Laboratory data

## EuGe2 (average distance, for Ge-Ge)
Lab-measured results
bond length: 2.564 Å

## Ag6B10S18 (C2/c, mean, for B-S)
Lab-measured results
bond length: 1.915 Å

## Mg2Si2O6 (Pbca, orthoenstatite, mean of 6, M2 site, for Mg-O)
Lab-measured results
bond length: 2.151 Å

## MgSO4(H2O)4 (water 4, H1, for O-H)
Lab-measured results
bond length: 0.96 Å

## Hg0.78Re0.22Sr2Nd0.59Ca0.41Cu2O6.88 (P4/mmm, powder, in-plane Re-O3 bond of ReO6 octahedron, for Re-O)
Lab-measured results
bond length: 1.891 Å

## CsUF6 (for U-F)
Lab-measured results
bond length: 2.057 Å

## Pt (for Pt-Pt)
Lab-measured results
bond length: 2.76 Å

## Sm2O3 (Ia-3, Tl2O3 type, for Sm-O)
Lab-measured results
bond length: 2.31 Å

## FeF2 (P42/mnm, rutile, two shorter bonds of octahedron, for Fe-F)
Lab-measured results
bond length: 1.99 Å

## SnMo6S8 (two S on threefold rhombohedral axis, for Sn-S)
Lab-measured results
bond length: 2.7 Å

## K2Zn(SO4)2(H2O)6 (P21/c, Tutton's salt, shortest of three distances, for Zn-O)
Lab-measured results
bond length: 2.03 Å

## Ta6S (C2/c, shortest Ta-Ta distance, for Ta-Ta)
Lab-measured results
bond length: 2.644 Å

## Na4Cu2S3 (I41/a, tetragonal, for Cu-S)
Lab-measured results
bond length: 2.15 Å

## MgNH4PO4(H2O)6 (Pmn21, struvite, P-O(3), two bonds, for P-O)
Lab-measured results
bond length: 1.536 Å

## (UO)2ErS3 (I4/mmm, for U-S)
Lab-measured results
bond length: 2.945 Å

## OsF5 (four shorter of six M-F distances in octahedron, for Os-F)
Lab-measured results
bond length: 1.84 Å

## YBa2(Cu0.93Co0.07)3O7 (powder, tetragonal, short Co-O shell around Co dopant; oxygen content 7-delta, for Co-O)
Lab-measured results
bond length: 1.81 Å

## BiOCl (P4/nmm, PbFCl type, for Bi-O)
Lab-measured results
bond length: 2.314 Å

## Dy (for Dy-Dy)
Lab-measured results
bond length: 3.499 Å

## Sb2AsS2 (C2/m, pääkkönenite, covalent As-As pair between ribbons, for As-As)
Lab-measured results
bond length: 2.47 Å

## CoSO4 (Cmcm, NiSO4 type, shortest metal-oxygen distance in octahedron, for Co-O)
Lab-measured results
bond length: 2.01 Å

## Ce(Fe0.90Al0.10)13 (amorphous, for Fe-Fe)
Lab-measured results
bond length: 2.54 Å

## GePd2 (P-62m, Fe2P type, shortest, for Pd-Ge)
Lab-measured results
bond length: 2.47 Å

## Na2Pt(CN)4Br2(H2O)2 (Pnma, for Pt-Br)
Lab-measured results
bond length: 2.48 Å